| compound | melting point [°C], lab-measured |
|---|---|
| As2O3 (monoclinic, approximate) | 315 |
| MnB2 | 1990 |
| DySnSe2 (incongruent) | 880 |
| CdCl2(NH4Cl) (orthorhombic) | 289 |
| BrNO3 (solid) | -42 |
| SiHFCl2 | -149 |
| Nb (bcc) | 2470 |
| CaSc2O4 (Pnma, CaFe2O4 type, congruent) | 2110 |